[experimental] SmCl3(H2O)6 (298 K): unit cell = a = 9.67 Å
[experimental] DyCl3(H2O)6 (298 K): unit cell = c = 7.87 Å
[experimental] YBa2Cu2.75Ni0.25O7: unit cell = a = 3.82 Å, b = 3.89 Å, c = 11.66 Å
[experimental] AgNO3 (orthorhombic): unit cell = a = 7.33 Å, b = 10.12 Å, c = 7 Å
[experimental] NaGdSe2 (R-3m, NaFeO2 type): unit cell = a = 4.17 Å, c = 20.82 Å
[experimental] Mo2C (α, orthorhombic): unit cell = b = 6.04 Å
[experimental] AgBiS2 (high-temperature, 298 K): unit cell = a = 5.65 Å
[experimental] GdTe (Fm-3m, NaCl type, 298 K): unit cell = a = 6.14 Å
[experimental] Cs2OsCl6 (Fm-3m, cubic): unit cell = a = 10.23 Å
[experimental] FeNb2Si2 (P42/mcm, tetragonal): unit cell = a = 23.76 Å, c = 4.96 Å
[experimental] MgCe6Si2S14 (hexagonal): unit cell = c = 5.7 Å
[experimental] Sc(OH)3 (Im-3, ReO3 type): unit cell = a = 7.88 Å
[experimental] Fe (Fm-3m, γ, fcc, high-temperature phase, stable 900-1400 C): unit cell = a = 3.64 Å
[experimental] Mn3ZnC (perovskite type): unit cell = a = 3.92 Å
[experimental] RbAg4I5 (cubic): unit cell = a = 11.24 Å
[experimental] Sr3Pt2O7 (hexagonal, preliminary): unit cell = a = 9.69 Å, c = 18.43 Å